Measured properties

When Si (Fd-3m, diamond, density-of-states) is measured, the electron mass is 0.36 m_e. When CdS (P63mc, wurtzite, transverse) is measured, the electron mass is 0.171 m_e. Researchers measured Si (X valley minimum, transverse) and found that its electron mass is 0.19 m_e. When In2O3 (Ia-3, cubic bixbyite, electron density 1e17 to 1e18 per cm3) is measured, the electron mass is 0.18 m_e. Researchers measured Si (cyclotron mass, all valleys equivalent, along [111]) and found that its electron mass is 0.27 m_e. Researchers measured AlAs ((100) minimum, longitudinal) and found that its electron mass is 1.1 m_e. Researchers measured Mg2Si0.8Sn0.2 (polycrystal, 1.7e+20 carriers per cm³, density-of-states, n-type, Sb-doped, two conduction bands) and found that its electron mass is 0.93 m_e. Researchers measured InP (band-edge, 77 K) and found that its electron mass is 0.0806 m_e. Researchers measured Ge (Fd-3m, diamond, longitudinal, 300 K) and found that its electron mass is 1.59 m_e. Researchers measured Hg0.78Cd0.22Te and found that its electron mass is 0.006 m_e. When GaAs (F-43m, zincblende, at Gamma, 300 K) is measured, the electron mass is 0.063 m_e. When Cd3As2 (lightly doped, 300 K) is measured, the electron mass is 0.05 m_e. Researchers measured Cd3(As0.3P0.7)2 (1.2e+18 carriers per cm³, density-of-states, at the Fermi level, not band bottom, 90 K) and found that its electron mass is 0.041 m_e. When AgBr is measured, the electron mass is 0.287 m_e. Researchers measured ZnO (density-of-states) and found that its electron mass is 0.3 m_e. Researchers measured GaAs (from Zeeman splitting of shallow donor 1s-2p lines) and found that its electron mass is 0.0665 m_e. When InSb (F-43m, zincblende, density-of-states, 298 K) is measured, the electron mass is 0.014 m_e. Researchers measured KTaO3 (Pm-3m, perovskite, density-of-states) and found that its electron mass is 0.8 m_e. When GaSb (F-43m, zinc blende) is measured, the electron mass is 0.0405 m_e. Researchers measured InSe (γ, in the basal plane) and found that its electron mass is 0.141 m_e. Researchers measured InSb (averaged effective mass) and found that its electron mass is 0.0145 m_e. When InAs (F-43m, zincblende, 4 K) is measured, the electron mass is 0.024 m_e. Researchers measured Si (longitudinal, 4.2 K) and found that its electron mass is 0.9163 m_e. Researchers measured InSb (approximate) and found that its electron mass is 0.014 m_e.